## Tb (P63/mmc, hcp, along c)
Lab-measured results
Curie-Weiss temperature: 195 K

## TmSb
Lab-measured results
Curie-Weiss temperature: -1 K

## YbNiSi (Pnma, TiNiSi type)
Lab-measured results
Curie-Weiss temperature: -65 K

## LaI2.42 (powder, Curie-Weiss fit 77-295 K, no ordering down to 1.2 K, 77 to 295 K)
Lab-measured results
Curie-Weiss temperature: -151 K

## RbFeF3 (Pm-3m, cubic)
Lab-measured results
Curie-Weiss temperature: -88 K

## GdAu (Pm-3m, CsCl)
Lab-measured results
Curie-Weiss temperature: 29 K

## Gd2(SO4)3(H2O)8 (powder, derived from magnetisation at 4.215 K)
Lab-measured results
Curie-Weiss temperature: 0.13 K

## DyCu4Al (P6/mmm, CaCu5 type)
Lab-measured results
Curie-Weiss temperature: 20 K

## UAu2Si2 (I4/mmm, ThCr2Si2 type)
Lab-measured results
Curie-Weiss temperature: -37 K

## V2F5
Lab-measured results
Curie-Weiss temperature: -78 K

## CsMn0.25Ni0.75F3 (9H)
Lab-measured results
Curie-Weiss temperature: -26 K

## DyCoSn (Pnma, TiNiSi type)
Lab-measured results
Curie-Weiss temperature: 9 K